LaRu2 is metallic, so its band gap is 0 eV.

La3SnGa5O14 exhibits a band gap of 4.6 eV.